Laboratory data

formula & method & heat capacity [J/(mol K)] \\
\hline
Al2O3 (sapphire, 300 K) & experiment & 81 \\
K2CO3 & experiment & 125 \\